composition, source, diffusion prefactor D0 [cm²/s]
"Fe (carburization, for C, 1100 to 1400 K)", measured, 0.0167
"Pu0.4Zr0.6 (εβ, intrinsic diffusion in concentration gradient, for Zr)", measured, 0.2
"Fe (α and δ, 750-900 C and 1400-1450 C combined, for S, 1023 to 1723 K)", measured, 1.35
"Nb (chemical diffusion, for N, 1073 to 1873 K)", measured, 0.061
"SiO2 (amorphous, for O)", measured, 2e-09
"Nb (α phase (H in solid solution), for H, 293 to 573 K)", measured, 0.0005
Fe (for H), measured, 0.00076
"Nb0.95Cr0.05 (interdiffusion, for Cr-Nb, 1373 to 1897 K)", measured, 0.31
"KBr (dilute limit, for Tl, 793 to 973 K)", measured, 4.1e-05
"Cu (Fm-3m, fcc, slightly curved Arrhenius plot, for Cu)", measured, 0.62
"W (Im-3m, bcc, lattice self-diffusion, for W)", measured, 1.88
"Cr0.026Zr0.974 (polycrystal, β, 1.5 wt% Cr, for Cr, 1233 to 1373 K)", measured, 0.19
"Ti (α, chemical diffusion, dilute solute, for C, 1009 to 1108 K)", measured, 5.06
"Ni0.9917Cr0.0083 (for C, 773 to 1073 K)", measured, 0.15
"Pb (for Sn, 513 to 598 K)", measured, 0.41
"Ti (polycrystal, β, low-activation-energy term of two-exponential fit, for Ni, 1203 to 1923 K)", measured, 0.017
"Fe (γ (fcc), interstitial diffusion, for C)", measured, 0.23
"Ti (β, for O, 1205 to 1415 K)", measured, 330
"Cr0.110Fe0.554Ni0.336 (polycrystal, for Fe, 1286 to 1536 K)", measured, 3.75
"La (polycrystal, γ, for Ce, 1139 to 1170 K)", measured, 0.018
Si (for B), measured, 0.091
"Tl (P63/mmc, hcp, for Ag, in the basal plane, 388 to 493 K)", measured, 0.038
"Ni0.506Co0.494 (for Ni, 1377 to 1620 K)", measured, 0.25
"ZnO (polycrystal, for Zn, 990 to 1050 K)", measured, 10
Ni (for Mo), measured, 3
"Fe (α (bcc), interstitial diffusion, for N)", measured, 0.003
"Fe (α, chemical diffusion, 0.7-3.0 at.% Ti, for Ti, 1348 to 1498 K)", measured, 3.15
"Pb (for Cd, 423 to 593 K)", measured, 0.409
Ni (for Au), measured, 0.02
"UN (high purity, volume self-diffusion, for U)", measured, 0.0054
Si (for Sn), measured, 216000
"Ge (for Ge, 673 to 1173 K)", measured, 6.2